Values from experiment

composition & method & Young's modulus [GPa] \\
\hline
Al (polycrystal, hard-drawn wire) & experiment & 72 \\
BeO (P63mc, bromellite, isotropic average) & experiment & 395 \\